{"formula": "Ga (273 to 302.85 K)", "source": "experimental", "volume thermal expansion coefficient [10⁻⁶/K]": 58}
{"formula": "Hg (solid, 100 K)", "source": "experimental", "volume thermal expansion coefficient [10⁻⁶/K]": 111}
{"formula": "LiCl (Fm-3m, rock salt, 295 K)", "source": "experimental", "volume thermal expansion coefficient [10⁻⁶/K]": 134.3}
{"formula": "Au (298 K)", "source": "experimental", "volume thermal expansion coefficient [10⁻⁶/K]": 41.7}
{"formula": "AgGaTe2 (I-42d, powder, chalcopyrite, 667 K)", "source": "experimental", "volume thermal expansion coefficient [10⁻⁶/K]": 18.04}
{"formula": "KCl (mean over range, 195 to 298 K)", "source": "experimental", "volume thermal expansion coefficient [10⁻⁶/K]": 101}